Measured properties

According to lab measurements, Ir1.15Nb0.85 (IrTa type, oP12) has a superconducting temperature of 4.6 K.
In the laboratory, Bi2Sr2CaCu2O8 (film, oxygen content 8+delta, epitaxial c-axis film) shows a superconducting temperature of 80 K.
In the laboratory, TiRu shows a superconducting temperature of 1.1 K.
In the laboratory, LaFePO shows a superconducting temperature of 7.4 K.
In the laboratory, U0.984Lu0.016Be13 (polycrystal, broad transition) shows a superconducting temperature of 0.25 K.
According to lab measurements, Hg (rhombohedral) has a superconducting temperature of 4.2 K.
According to lab measurements, NbN0.94 (Fm-3m, NaCl type) has a superconducting temperature of 18 K.
In the laboratory, SrTiO3 (perovskite, approximate, doped, depends on carrier concentration) shows a superconducting temperature of 0.3 K.
In the laboratory, Fe3Lu2Si5 (Fe3Sc2Si5 type, tP40) shows a superconducting temperature of 6.1 K.
According to lab measurements, Bi2Sr2Ca0.8Na0.2Cu2O8 (ceramic, 2212, nominal composition, oxygen content not determined) has a superconducting temperature of 83 K.
In the laboratory, EuCsFe4As4 (P4/mmm, 1144-type, approximate) shows a superconducting temperature of 36 K.
In the laboratory, YBa2Cu3O7 (bulk) shows a superconducting temperature of 95 K.
According to lab measurements, YBa2Cu4O8 (nominal oxygen content) has a superconducting temperature of 80 K.
According to lab measurements, YBa2Cu3O6.63 has a superconducting temperature of 63 K.
According to lab measurements, La1.6Sr0.4CaCu2O6 (2126) has a superconducting temperature of 60 K.